Values from experiment

[measured] MnSb (298 K): formation enthalpy = -6.5 kcal/mol
[measured] RbF (298 K): formation enthalpy = -132.8 kcal/mol
[measured] Cr3Si (298 K): formation enthalpy = -33.7 kcal/mol
[measured] Th3Si5 (298 K): formation enthalpy = -116.2 kcal/mol
[measured] NaBr (Fm-3m, NaCl structure, 298 K): formation enthalpy = -86 kcal/mol
[measured] Cu3N (298 K): formation enthalpy = 17.8 kcal/mol
[measured] NiTe1.1 (298 K): formation enthalpy = -13.7 kcal/mol
[measured] VOCl (298 K): formation enthalpy = -144 kcal/mol